Laboratory data

- ZrO2 (ceramic, orthopedic-grade zirconia): Vickers hardness (experimental) 12 GPa
- HoB6 (load 490 mN): Vickers hardness (experimental) 23.04 GPa
- Y2SiO5 (C2/c, ceramic, X2): Vickers hardness (experimental) 5.3 GPa
- Yb: Vickers hardness (experimental) 0.206 GPa
- Pd77.5Cu6Si16.5 (amorphous, metallic glass): Vickers hardness (experimental) 4.88 GPa
- BeO (ceramic): Vickers hardness (experimental) 12 GPa
- (MgO)(Al2O3)1.21 (Fd-3m, ceramic, spinel, 0.53 at.% Li, 94 nm grains, about 95% dense): Vickers hardness (experimental) 14.1 GPa
- TiN (ceramic, grain size 50-80 nm, load 0.3 N): Vickers hardness (experimental) 26 GPa